Table 1. Band-gap energy of some solids
Material	E_g (eV)
CrSi2	0.35
Na2Ga2SiS6	3.93